Experimental results

| composition | hole mobility [cm²/(V s)], lab-measured |
|---|---|
| C (Fd-3m, diamond, natural type IIb, p-type, Hall, 293 K) | 1550 |
| Bi2S3 | 200 |
| Si (undoped, 300 K) | 450 |
| Cu2O (Pn-3m, cuprite, 300 K) | 50 |
| InP (2.8e+17 carriers per cm³, Zn-doped, p-type, unirradiated, 298 K) | 130 |
| SnS (film, 1.5e+17 carriers per cm³, orthorhombic, p-type polycrystalline film, close-spaced sublimation, source at 600 C, Hall) | 75.48 |
| AgBr (drift, 298 K) | 1.1 |
| PbTe (approximate value, 300 K) | 1000 |
| CoSb3 (Im-3, 1.5e+17 carriers per cm³, skutterudite, p-type, 298 K) | 6100 |
| C6.6FeCl3 (average carrier mobility, acceptor graphite intercalation compound, in the basal plane, 300 K) | 920 |
| Si (6.8e+15 carriers per cm³, minority carriers, n-type Czochralski, dopant-compensated; carrier density is of electrons) | 221 |
| Pb0.78Sn0.22Te (7e+19 carriers per cm³, p-type, undoped, Hall, 77 K) | 500 |
| AlAs0.16Sb0.84 (film, 6.6e+16 carriers per cm³, p-type, Be-doped, MBE, Hall, 300 K) | 227 |
| GaAs (doping 1e17 cm-3, 300 K) | 250 |
| CuGaO2 (film, 1.7e+18 carriers per cm³, delafossite, p-type, c-axis oriented film, Hall, 298 K) | 0.23 |
| In0.53Ga0.47As (298 K) | 400 |